Values from experiment

- (NH4)2PtCl6 (288 to 298 K): density (lab-measured) 3.06 g/cm³
- HfTiO4: density (lab-measured) 7.21 g/cm³